K by measurement -> cohesive energy 21.5 kcal/mol
Ba by measurement -> cohesive energy 42.5 kcal/mol
Zr (sublimation enthalpy at 298 K, 298 K) by measurement -> cohesive energy 146 kcal/mol
Cr (heat of atomisation at 298 K, 298 K) by measurement -> cohesive energy 95 kcal/mol
Mg (P63/mmc, hcp, heat of sublimation) by measurement -> cohesive energy 35 kcal/mol
B (sublimation enthalpy to monatomic gas, 298.15 K) by measurement -> cohesive energy 132.8 kcal/mol
Cu (enthalpy of formation of gaseous atoms at 298 K, 298 K) by measurement -> cohesive energy 80.7 kcal/mol
Sb (enthalpy of atomisation at 298 K, 298 K) by measurement -> cohesive energy 63.2 kcal/mol
Cr (bcc, heat of sublimation) by measurement -> cohesive energy 95 kcal/mol
Bi (enthalpy of atomisation at 298 K, not 0 K, 298.15 K) by measurement -> cohesive energy 47.5 kcal/mol
Au (enthalpy of sublimation) by measurement -> cohesive energy 92.2 kcal/mol
TlCl (Pm-3m, CsCl type) by measurement -> cohesive energy 121.7 kcal/mol